Laboratory data

[measured] Ca4Al6O13(H2O)3 (orthorhombic): unit cell = a = 12.78 Å, b = 12.42 Å, c = 8.9 Å
[measured] GaN (value matches cubic cell): unit cell = a = 4.51 Å
[measured] NdCuGe (P6/mmm, AlB2 type): unit cell = a = 4.277 Å, c = 3.881 Å
[measured] Cu2Se (Fm-3m, C1 (fluorite or antifluorite type)): unit cell = a = 5.749 Å